{"formula": "Pt0.823Ru0.177 (polycrystal, annealed, nominal 10 wt% Ru)", "source": "measured", "Young's modulus [GPa]": 217}
{"formula": "Co (P63/mmc, hcp)", "source": "measured", "Young's modulus [GPa]": 207}
{"formula": "Al2O3 (polycrystal, 298 K)", "source": "measured", "Young's modulus [GPa]": 402}
{"formula": "YbAl3 (polycrystal, hot-pressed)", "source": "measured", "Young's modulus [GPa]": 174}